Values from experiment

Fe (α, bcc, along [111]) | lab-measured | Young's modulus 290 GPa
B4C (rhombohedral) | lab-measured | Young's modulus 480 GPa